## CrO3 (bridging O, for Cr-O)
Measured results
bond length: 1.748 Å